LiAlSiO4 (at 589 nm, hexagonal scalenohedral, in the basal plane) by measurement -> refractive index 1.572
ZnO (at 450 nm, along c, 298 K) by measurement -> refractive index 2.1231
CdTe (at 551 nm) by measurement -> refractive index 3.05
CaMgSi2O6 (at 589 nm, diopside, least principal value) by measurement -> refractive index 1.6707
Ba2NaNb5O15 (at 457.9 nm, greatest principal value, 293 K) by measurement -> refractive index 2.428
(UO2)3(AsO4)2(H2O)12 (at 589 nm, troegerite, greatest principal value) by measurement -> refractive index 1.63
AgCl (at 10000 nm, cubic, 298 K) by measurement -> refractive index 1.9803
GaAs (amorphous, film, at 1800 nm, unhydrogenated, 298 K) by measurement -> refractive index 4.2
Tl (film, at 420 nm) by measurement -> refractive index 0.8099
Al2SiO5 (Pnma, sillimanite, red light, middle principal value) by measurement -> refractive index 1.66
Ca0.585Sr0.415SiO3 (at 589 nm, 50 wt% SrSiO3, least principal value) by measurement -> refractive index 1.606
NH4H2PO4 (at 200 nm, relative to vacuum, in the basal plane, 298 K) by measurement -> refractive index 1.6491
CaF2 (mid-IR window material, rounded value) by measurement -> refractive index 1.4
MgCl2(H2O)6 (C2/m, at 589 nm, greatest principal value) by measurement -> refractive index 1.518
Na7K3Mg2(SO4)6(NO3)2(H2O)6 (at 589 nm, humberstonite, in the basal plane) by measurement -> refractive index 1.474
KH2PO4 (at 400 nm, in air, along c) by measurement -> refractive index 1.48
BaMn2FeO(Si2O7)(OH) (at 589 nm, orthoericssonite, natural, Japan, middle principal value) by measurement -> refractive index 1.84
Be3Al2Si6O18 (at 589 nm, beryl, natural emerald, Cr/V-bearing, in the basal plane) by measurement -> refractive index 1.579
AgBr (Fm-3m, at 589 nm, rock salt) by measurement -> refractive index 2.25
CuSO4(H2O)5 (at 589 nm, chalcanthite, anisotropic crystal) by measurement -> refractive index 1.54
Ag3AsS3 (at 1060 nm, along c, 293 K) by measurement -> refractive index 2.58
TiO2 (P42/mnm, at 546 nm, rutile, in the basal plane, 293 K) by measurement -> refractive index 2.652
KCr(SO4)2(H2O)12 (at 656 nm, alum, relative to air, 279 to 290 K) by measurement -> refractive index 1.4787
Cs6Th(SO4)5(H2O)3 (least principal value) by measurement -> refractive index 1.519
Th(NO3)4(H2O)5 (at 589 nm, greatest principal value) by measurement -> refractive index 1.628
K3Fe(CN)6 by measurement -> refractive index 1.5689
PbCrO4 (at 589 nm) by measurement -> refractive index 2.33
Sb2S2O (at 589 nm, kermesite, middle principal value) by measurement -> refractive index 2.74
Bi2O3 (film, at 550 nm, reactively sputtered) by measurement -> refractive index 2.45
Ca10(PO4)6Cl2 (at 589 nm, chlorapatite, natural mineral, in the basal plane) by measurement -> refractive index 1.668
InSb (at 4000 nm) by measurement -> refractive index 4.015
K2Cr2O7 (at 589 nm, single value listed) by measurement -> refractive index 1.738